Reported measurements

## MoS2 (R3m, 3R)
Lab-measured results
unit cell: a = 3.16 Å, c = 18.33 Å

## Sb5O7I (P-3, 6TC, high-temperature phase, above the transition)
Lab-measured results
unit cell: a = 6.79 Å, c = 38.61 Å

## BaF2 (Fm-3m, fluorite type)
Lab-measured results
unit cell: a = 6.187 Å

## SiO2 (β-quartz)
Lab-measured results
unit cell: a = 5.01 Å, c = 5.47 Å